Values from experiment

C (7e+18 carriers per cm³, graphite, majority carriers, natural single crystal, in the basal plane, 300 K) by measurement -> hole mobility 10100 cm²/(V s)
TlBr (cubic) by measurement -> hole mobility 4 cm²/(V s)
Ge2Sb2Te5 (film, 1e+20 carriers per cm³, hexagonal, approximate, 300 K) by measurement -> hole mobility 30 cm²/(V s)
CuGaS2 (I-42d, film, 1.5e+12 carriers per cm³, chalcopyrite, p-type, undoped polycrystalline film annealed at 600 C, Hall, 298 K) by measurement -> hole mobility 78 cm²/(V s)
Ge (intrinsic, unstrained bulk) by measurement -> hole mobility 1800 cm²/(V s)
Si (amorphous) by measurement -> hole mobility 0.05 cm²/(V s)
Si (intrinsic, drift, 298 K) by measurement -> hole mobility 505 cm²/(V s)
LaSe2 (film, 1.2e+19 carriers per cm³, p-type, selenized at 800 C, on sapphire, Hall) by measurement -> hole mobility 1.9 cm²/(V s)
SiC (F-43m, 1e+16 carriers per cm³, 3C, p-type, acceptor doping 1e16 cm-3, 300 K) by measurement -> hole mobility 40 cm²/(V s)
Cu2FeSnS4 (film, p-type, annealed in N2, S- and Sn-deficient, Hall) by measurement -> hole mobility 1.7 cm²/(V s)
FeSi2 (Cmce, polycrystal, β, Mn-doped, positive Seebeck coefficient, bulk or thin film, 298 K) by measurement -> hole mobility 8 cm²/(V s)
MoS2 (film, 3.1e+20 carriers per cm³, degenerately Nb-doped p-type, few-layer film, Hall, 298 K) by measurement -> hole mobility 8.5 cm²/(V s)
B (very pure, lightly doped, 298 K) by measurement -> hole mobility 0.03 cm²/(V s)
C (Fd-3m, diamond, very pure, lightly doped, 298 K) by measurement -> hole mobility 1400 cm²/(V s)
In0.52Al0.48As (p-type, acceptor density 1e17 cm-3, 300 K) by measurement -> hole mobility 180 cm²/(V s)
Si (highest-quality undoped, 300 K) by measurement -> hole mobility 450 cm²/(V s)
Ge (pure, lattice-scattering limited, approximate value, 300 K) by measurement -> hole mobility 1800 cm²/(V s)
ZnO (film, 1e+16 carriers per cm³, p-type, N-doped, Hall, 298 K) by measurement -> hole mobility 8 cm²/(V s)
UO2 (p-type, product of Hall coefficient and conductivity, Hall, 293 K) by measurement -> hole mobility 10 cm²/(V s)
PbTe (300 K) by measurement -> hole mobility 1100 cm²/(V s)
Sb2Te3 (film, 7.7e+19 carriers per cm³, p-type, sputtered polycrystalline film annealed at 250 C, some Sb-rich precipitates) by measurement -> hole mobility 95 cm²/(V s)
Zn3P2 (tetragonal) by measurement -> hole mobility 100 cm²/(V s)
AlSb (purest material available, drift, 300 K) by measurement -> hole mobility 420 cm²/(V s)
ZnSe (film, 4e+16 carriers per cm³, p-type, N-doped, Hall, 293 K) by measurement -> hole mobility 39 cm²/(V s)